## Nb (standard sublimation enthalpy)
Experimental results
cohesive energy: 721.3 kJ/mol

## Nb (Im-3m, bcc, heat of atomization at 298 K, 298 K)
Experimental results
cohesive energy: 775 kJ/mol